{"formula": "NaAlSi3O8 (low albite, triclinic; x2 parallel to b, x1 perpendicular to b and c)", "source": "measured", "elastic constant C13 [GPa]": 31}